Measured properties

By experiment, one obtains for SiO2 (at 2000 nm, α-quartz, along c) a refractive index of 1.5291.

By experiment, one obtains for KAlSi3O8 (at 589 nm, microcline) a refractive index of 1.53.

Measurements on HgO (Pnma, at 671 nm, montroydite, greatest principal value) yield a refractive index of 2.65.

By experiment, one obtains for PuO2 (at 589 nm) a refractive index of 2.402.

Measurements on (NH4)2HPO4 (at 589 nm, monoclinic) yield a refractive index of 1.53.

Measurements on Nd(NO3)3(H2O)4 (at 589 nm, middle principal value) yield a refractive index of 1.54.

Measurements on InP (at 1000 nm, 77 K) yield a refractive index of 3.278.

By experiment, one obtains for Ca6(Al12Si18O60)(H2O)36 (at 589 nm, cowlesite, natural, original occurrences, least principal value) a refractive index of 1.512.

By experiment, one obtains for Na4TiNb2Si4O17(Na3PO4)2 (at 589 nm, vuonnemite, least principal value) a refractive index of 1.639.

By experiment, one obtains for SrCO3 (at 589 nm, orthorhombic, greatest principal value) a refractive index of 1.67.

By experiment, one obtains for Mn7(AsO4)2(OH)8 (at 589 nm, allactite, middle principal value) a refractive index of 1.786.

Measurements on Na2WO4(H2O)2 (orthorhombic, single index listed) yield a refractive index of 1.553.